Experimental results

| formula | unit cell, measured |
|---|---|
| K6Ge2O7 | a = 6.549 Å, b = 9.094 Å, c = 11.426 Å |
| NbVO5 (powder, orthorhombic, nanocrystalline) | a = 11.845 Å, b = 5.513 Å, c = 6.921 Å |
| Tb(Ti0.5Mo0.5)O4 (I41/a, scheelite) | a = 5.114 Å, c = 11.17 Å |
| CsNiF3 (P63/mmc, 2H) | a = 6.24 Å, c = 5.22 Å |
| K0.8Mg0.7Fe1.4Al0.4Si3.6O10(OH)2 (celadonite) | a = 5.2 Å, b = 9 Å, c = 10.25 Å |
| BaZn0.5W0.5O3 (perovskite, cell of 8 ABO3 units) | a = 8.116 Å |
| BiF3 (orthorhombic) | a = 6.563 Å, b = 7.021 Å, c = 4.845 Å |
| Cu2AlMn (cubic) | a = 5.912 Å |
| CuCl2CuB2O4(H2O)4 (P4/n, bandylite) | a = 6.19 Å, c = 5.61 Å |
| CuMnSb (cubic fluorite-like) | a = 6.066 Å |
| Fe2VO4 (Fd-3m, cubic spinel, 298 K) | a = 8.421 Å |
| Sr10(SiO4)2(PO4)2(SO4)2F2 (hexagonal) | a = 9.787 Å, c = 7.33 Å |
| CuSm3SnS7 (hexagonal) | c = 6.01 Å |
| Fe2B (I4/mcm, film, boride layer on iron, 80 um depth) | a = 5.13 Å |
| Li2ZnSnS4 (orthorhombic) | a = 6.373 Å, b = 6.729 Å, c = 7.962 Å |
| Ta2O5 (monoclinic cell) | a = 7.32 Å, b = 15.55 Å, c = 10.79 Å |